Laboratory data

When MgB2 (P6/mmm, polycrystal, onset of Meissner effect at 10 Oe) is measured, the superconducting temperature is 39 K.

Researchers measured Rb0.33WO3 (onset, approximate) and found that its superconducting temperature is 1.8 K.

Researchers measured Tl0.5Pb0.5Sr2CaCu2O7 (polycrystal) and found that its superconducting temperature is 81 K.

Researchers measured YBa2Cu2.6Co0.4O7 (onset; nominal O7) and found that its superconducting temperature is 15 K.

Researchers measured SN (polymer (SN)x) and found that its superconducting temperature is 0.3 K.

When Ag0.68Al0.32 is measured, the superconducting temperature is 0.12 K.

Researchers measured Bi2Sr2CaCu2O7.99 (ceramic, Bi-2212, onset) and found that its superconducting temperature is 86 K.

When YbRh2Si2 (zero field) is measured, the superconducting temperature is 0.0079 K.

When STh (Fm-3m, B1) is measured, the superconducting temperature is 0.5 K.

Researchers measured Rh2Sr (C15) and found that its superconducting temperature is 6.2 K.

Researchers measured Li0.14ZrNCl (powder, YOF type) and found that its superconducting temperature is 12 K.

Researchers measured Ge10Ir4Lu5 (tP38 (Co4Sc5Si10 type)) and found that its superconducting temperature is 2.6 K.

When Bi2Sr2CuO6 (Bi-2201, tetragonal) is measured, the superconducting temperature is 10 K.

Researchers measured TaSe2 (2H) and found that its superconducting temperature is 0.13 K.

Researchers measured LuRh4B4 and found that its superconducting temperature is 12 K.

When C8KHg is measured, the superconducting temperature is 1.9 K.

When Pb is measured, the superconducting temperature is 7.3 K.

Researchers measured NbN (film, disordered film, Tc suppressed by disorder) and found that its superconducting temperature is 8.1 K.

When Nb is measured, the superconducting temperature is 9.5 K.

When V (Im-3m, bcc) is measured, the superconducting temperature is 5.3 K.

Researchers measured KHg and found that its superconducting temperature is 0.94 K.

Researchers measured ZrV2 (Laves) and found that its superconducting temperature is 8.5 K.

When Y(Ba0.75Sr0.25)2Cu3O7 (orthorhombic, oxygen content 7-x) is measured, the superconducting temperature is 87 K.

When Hf11Nb22Ta23Ti11V22Zr11 (Im-3m) is measured, the superconducting temperature is 4.1 K.